Values from experiment

As measured, Y3Fe5O12 (Ia-3d, garnet, approximate value) is found to have a Curie temperature of 550 K.
Fe3B was studied experimentally, and its Curie temperature equals 783 K.
DyCo3B2 was studied experimentally, and its Curie temperature equals 27 K.
As measured, Gd0.643Lu0.357 is found to have a Curie temperature of 150 K.
Eu0.44Co4Sb12 (Im-3, polycrystal, filled skutterudite) was studied experimentally, and its Curie temperature equals 8 K.
As measured, UAsSe is found to have a Curie temperature of 109 K.
As measured, Tm2CrSbO7 is found to have a Curie temperature of 6 K.
As measured, Th0.14U0.86Co2Ge2 (I4/mmm, polycrystal, ThCr2Si2 type, Co moments order, below antiferromagnetic ordering of U moments) is found to have a Curie temperature of 60 K.
La1.2Ca1.8Mn2O7 (I4/mmm, ceramic, Sr3Ti2O7 type, in 0.1 T field) was studied experimentally, and its Curie temperature equals 260 K.
As measured, Fe3O4 (Fd-3m, inverse spinel) is found to have a Curie temperature of 839 K.
HgCr2Se4 (Fd-3m, spinel) was studied experimentally, and its Curie temperature equals 106 K.
As measured, Fe0.103Pd0.897 (hydrogen-free) is found to have a Curie temperature of 246 K.
As measured, Co2MnGa (L21) is found to have a Curie temperature of 694 K.
Ni (film, (111) face, 4 monolayers thick on W(110)) was studied experimentally, and its Curie temperature equals 435 K.
Mn4N0.697C0.303 was studied experimentally, and its Curie temperature equals 848 K.
CoFe2O4 (spinel) was studied experimentally, and its Curie temperature equals 790 K.
La0.60Ba0.40Fe0.02Mn0.98O3 (perovskite, at 0.05 T) was studied experimentally, and its Curie temperature equals 316 K.
As measured, Nd0.5Sr0.5MnO3 (paramagnetic insulator to ferromagnetic metal, on cooling) is found to have a Curie temperature of 250 K.
As measured, Li0.5Fe1.5GaO4 (spinel) is found to have a Curie temperature of 448 K.
As measured, Gd (approximate, rounded value) is found to have a Curie temperature of 290 K.
As measured, YFe8.5Cr3.5 (I4/mmm, ThMn12 type) is found to have a Curie temperature of 360 K.
As measured, Ho (P63/mmc, hcp, helical to conical ferromagnetic spiral) is found to have a Curie temperature of 20 K.
As measured, BiMnO3 is found to have a Curie temperature of 105 K.
NiCr0.3Fe1.7O4 (ceramic, nanocrystalline) was studied experimentally, and its Curie temperature equals 762 K.